[experimental] CdTe (film, direct, 80 K): band gap = 1.58 eV
[experimental] GaSb (cubic, direct, 300 K): band gap = 0.7 eV
[experimental] Ag2CrO4: band gap = 1.8 eV
[experimental] PbS (infrared detector material): band gap = 0.42 eV
[experimental] CaS: band gap = 4.41 eV
[experimental] ZnSnAs2: band gap = 0.73 eV
[experimental] SrSe (Fm-3m, NaCl structure, indirect, X-Gamma, 2 K): band gap = 3.81 eV
[experimental] PtSb2 (indirect, approximate, optical absorption): band gap = 0.1 eV